Task: give the experimental result for K2Hg3Sn2S8 (α, orthorhombic).
Answer: unit cell b = 9.835 Å